{"formula": "Pb0.6Ba0.4Nb2O6 (ceramic)", "source": "lab-measured", "piezoelectric coefficient d31 [pC/N]": -43}
{"formula": "PbZr0.52Ti0.48O3 (ceramic, tetragonal perovskite, poled, doped with 1% Nb2O5)", "source": "lab-measured", "piezoelectric coefficient d31 [pC/N]": -127}
{"formula": "Hf0.5Zr0.5O2 (film, effective, converse effect)", "source": "lab-measured", "piezoelectric coefficient d31 [pC/N]": -3.1}
{"formula": "Ba0.95Ca0.05TiO3 (ceramic, composition converted from mass percent)", "source": "lab-measured", "piezoelectric coefficient d31 [pC/N]": -53}
{"formula": "Pb0.988(Ti0.48Zr0.52)0.976Nb0.024O3 (ceramic, tetragonal perovskite, poled ceramic)", "source": "lab-measured", "piezoelectric coefficient d31 [pC/N]": -171}
{"formula": "Pb0.55Sr0.45Nb2O6 (ceramic)", "source": "lab-measured", "piezoelectric coefficient d31 [pC/N]": -50}
{"formula": "PbNb2O6", "source": "lab-measured", "piezoelectric coefficient d31 [pC/N]": -11}
{"formula": "ZnO (converted from tabulated e coefficients and stiffnesses)", "source": "lab-measured", "piezoelectric coefficient d31 [pC/N]": -5.4}
{"formula": "PbNb2O6", "source": "lab-measured", "piezoelectric coefficient d31 [pC/N]": -10}
{"formula": "PbTi0.441Zr0.539Cd0.01W0.01O3 (ceramic, poled)", "source": "lab-measured", "piezoelectric coefficient d31 [pC/N]": -90}
{"formula": "Ba0.917Ca0.083TiO3 (ceramic, poled ceramic, low signal, 298 K)", "source": "lab-measured", "piezoelectric coefficient d31 [pC/N]": -58}